Values from experiment

| formula | thermal conductivity [W/(cm K)], experimental |
|---|---|
| Si (highly doped) | 1.1 |
| Ce (polycrystal, provisional value, 273.2 K) | 0.11 |